InSb (F-43m, zincblende, bottom edge of valence-band spectrum, uncorrected for broadening) by measurement -> valence band width 11 eV